Laboratory data

- Bi (R-3m): unit cell (measured) a = 4.55 Å, c = 11.85 Å
- Cu3Ge (ε, orthorhombic): unit cell (measured) a = 2.65 Å, b = 4.55 Å, c = 4.2 Å
- NiS (R3m, millerite): unit cell (measured) a = 9.611 Å, c = 3.151 Å
- Cu0.5LaTe2 (orthorhombic): unit cell (measured) a = 7.69 Å, b = 8.55 Å, c = 6.29 Å